Experimental results

Measurements on Bi0.5Na0.5TiO3 (ceramic) yield a ferroelectric Curie temperature of 310 °C.
By experiment, one obtains for BaTiO3 (ceramic, donor-doped PTCR ceramic) a ferroelectric Curie temperature of 125 °C.
Measurements on Bi0.62Pb0.38Mg0.31Ti0.69O3 (ceramic, sintered at 1075 C) yield a ferroelectric Curie temperature of 447 °C.
Measurements on BaTiO3 (ceramic, approximate, capacitance peak; 0.05 wt% MnO, 0.10 wt% SiO2, 0.388 wt% BaO added) yield a ferroelectric Curie temperature of 120 °C.
By experiment, one obtains for Ni3B7O13I (boracite) a ferroelectric Curie temperature of -209 °C.
Measurements on LiTaO3 yield a ferroelectric Curie temperature of 630 °C.
By experiment, one obtains for LiTaO3 (approximate) a ferroelectric Curie temperature of 660 °C.
By experiment, one obtains for BaTiO3 (perovskite, cubic to tetragonal, first order) a ferroelectric Curie temperature of 120 °C.
Measurements on LiTaO3 yield a ferroelectric Curie temperature of 615 °C.
By experiment, one obtains for Bi3Ti0.96Nb1.04O9 (ceramic, two-layer Aurivillius) a ferroelectric Curie temperature of 906 °C.
Measurements on BiFeO3 (approximate) yield a ferroelectric Curie temperature of 830 °C.
By experiment, one obtains for LiTaO3 (approximate, melt-grown) a ferroelectric Curie temperature of 660 °C.
By experiment, one obtains for LiTaO3 a ferroelectric Curie temperature of 690 °C.
By experiment, one obtains for KNbO3 (tetragonal to cubic, on heating) a ferroelectric Curie temperature of 412 °C.
By experiment, one obtains for Ba0.9Sr0.1TiO3 (ceramic, at 1 kHz, diffuse peak, sub-micron grains) a ferroelectric Curie temperature of 100 °C.
By experiment, one obtains for BaTiO3 (ceramic, hot-pressed at 1360 C, 10 MPa, grain size 4.6 um) a ferroelectric Curie temperature of 106.5 °C.
Measurements on Bi0.5Na0.5TiO3 (perovskite, to tetragonal paraelectric; depolarisation at 200 C) yield a ferroelectric Curie temperature of 320 °C.
By experiment, one obtains for Pb1.00Sr0.05(Zr0.53Ti0.47)0.97Fe0.03O3 (ceramic, nominal composition including 5 mol% excess PbO) a ferroelectric Curie temperature of 330 °C.
Measurements on Sr2Nb2O7 (perovskite slab structure) yield a ferroelectric Curie temperature of 1342 °C.
Measurements on LiNbO3 (R3c) yield a ferroelectric Curie temperature of 1197 °C.
By experiment, one obtains for Pb(Mg0.3333Nb0.6667)O3 (relaxor, transition temperature Tm) a ferroelectric Curie temperature of -8 °C.
By experiment, one obtains for Bi2WO6 (Aurivillius (m = 1), approximate) a ferroelectric Curie temperature of 950 °C.
By experiment, one obtains for SrBi2Nb2O9 (ceramic, temperature of permittivity maximum) a ferroelectric Curie temperature of 341 °C.
Measurements on PbSc0.275Ta0.275Ti0.45O3 (ceramic) yield a ferroelectric Curie temperature of 205 °C.